Measured properties

In the laboratory, TiAl (γ) shows a density of 3.84 g/cm³. According to lab measurements, KAuCl4 has a density of 3.79 g/cm³. According to lab measurements, MnAl2O4 (galaxite, given as specific gravity) has a density of 4.03 g/cm³. In the laboratory, Na4SnTe4 (orthorhombic) shows a density of 4.15 g/cm³.